KCl (film, from p-polarized light transmission minimum, not energy loss) | measured | bulk plasmon energy 14.1 eV
LiF (dominant loss peak, often interpreted as volume plasmon) | measured | bulk plasmon energy 25.3 eV
InSb | measured | bulk plasmon energy 12.9 eV
GaSb | measured | bulk plasmon energy 13.3 eV
Ag (film, bulk plasmon peak at grain centre) | measured | bulk plasmon energy 3.8 eV
Ba | measured | bulk plasmon energy 7.2 eV
Si | measured | bulk plasmon energy 16.8 eV
C60 (film, fullerite) | measured | bulk plasmon energy 28 eV
Al | measured | bulk plasmon energy 15.6 eV
Ag | measured | bulk plasmon energy 3.75 eV
Sr | measured | bulk plasmon energy 8.1 eV
BeO | measured | bulk plasmon energy 29 eV
NaF (Fm-3m, NaCl structure) | measured | bulk plasmon energy 20.9 eV
Sn | measured | bulk plasmon energy 13.67 eV
Si (Fd-3m, diamond, maximum of -Im(1/eps) from optical data) | measured | bulk plasmon energy 16.4 eV
Ti2AlN | measured | bulk plasmon energy 20 eV
Al2O3 (α) | measured | bulk plasmon energy 26 eV
Pb (film, maximum of Im(1/eps) from reflectance) | measured | bulk plasmon energy 12.7 eV
Xe (solid, broad valence p-electron loss peak, solidified gas) | measured | bulk plasmon energy 15.2 eV
In2O3 | measured | bulk plasmon energy 19 eV
AlAs | measured | bulk plasmon energy 16.1 eV
Ni | measured | bulk plasmon energy 19.5 eV
C (graphite, pi plasmon only, not the total valence plasmon) | measured | bulk plasmon energy 7 eV
YBa2Cu3O6.9 (approximate value, oxygen content from O-K edge (±0.1), in the basal plane) | measured | bulk plasmon energy 26.2 eV
Si (amorphous, film, evaporated at room temperature) | measured | bulk plasmon energy 16.4 eV
C60 (film, fullerite, pi+sigma plasmon, broad peak, film contains under 10% C70) | measured | bulk plasmon energy 28 eV
Si | measured | bulk plasmon energy 16.6 eV
Nb (lower of two plasmon satellites) | measured | bulk plasmon energy 11 eV
Al | measured | bulk plasmon energy 15.2 eV
NaI (Fm-3m, NaCl structure) | measured | bulk plasmon energy 12.3 eV
W | measured | bulk plasmon energy 23.5 eV
SiO2 (film) | measured | bulk plasmon energy 22.5 eV